Experimental results

Experiments find that K2SO4 (298 K) has a heat capacity of 31.08 cal/(mol K). Experiment gives Mg3N2 (298.15 K) a heat capacity of 25 cal/(mol K). Experiments find that MgSO4 (296 to 372 K) has a heat capacity of 26.7 cal/(mol K). Experiments find that Mo (298.15 K) has a heat capacity of 5.71 cal/(mol K). Experiment gives Au (Fm-3m, fcc, 293 K) a heat capacity of 6.065 cal/(mol K). Experiment gives NaBr (273 to 293 K) a heat capacity of 12.12 cal/(mol K). Experiments find that B10H14 (298 K) has a heat capacity of 52.42 cal/(mol K). Experiments find that MnS (α, 298.15 K) has a heat capacity of 11.94 cal/(mol K). Experiments find that NaI (273 to 293 K) has a heat capacity of 12.33 cal/(mol K). Experiments find that NaAlSi3O8 (albite, 298 K) has a heat capacity of 48.96 cal/(mol K). Experiments find that MnS2 (298 K) has a heat capacity of 16.748 cal/(mol K). Experiment gives CaCO3 (Pnma, aragonite, 298 K) a heat capacity of 19.568 cal/(mol K). Experiment gives AgBr (average over range, 273 to 303 K) a heat capacity of 13 cal/(mol K). Experiments find that LiI (298 K) has a heat capacity of 11.97 cal/(mol K). Experiments find that Mg3(PO4)2 (298 K) has a heat capacity of 50.934 cal/(mol K). Experiments find that CdSiO3 (298 K) has a heat capacity of 21.17 cal/(mol K).